Experimental results

composition	unit cell (lab-measured)
Tl(ClO4)3(H2O)6 (Fm-3m)	a = 11.482 Å
ZnAg(PO3)3	a = 13.95 Å, b = 10.735 Å, c = 9.951 Å
Sr0.7Y0.3F2.3 (powder, cubic, ball-milled, nanocrystalline)	a = 5.744 Å
Mn3Zn0.96N (polycrystal, M_PTE antiferromagnetic, tetragonal, magnetic cell, sqrt2 x cubic a, 80 K)	a = 5.495 Å
Cr11Ge19 (P-4n2, Mn11Si19 type)	a = 5.8 Å, c = 52.34 Å
PtZn (P4/mmm, ξ, L1_0)	a = 4.05 Å, c = 3.51 Å
Ca10(AsO4)6CO3 (P63/m, apatite)	a = 9.858 Å, c = 7.01 Å
ZrSi0.66As0.34Te (tetragonal)	a = 3.711 Å, c = 9.723 Å
RhVO4	a = 4.616 Å, c = 2.929 Å
Cr5O12	b = 8.212 Å
K2In2As3 (monoclinic, 100 K)	a = 14.323 Å, b = 7.106 Å, c = 15.795 Å
KCa2Nb3O10 (Dion-Jacobson layered perovskite)	a = 3.88 Å, b = 29.51 Å, c = 7.71 Å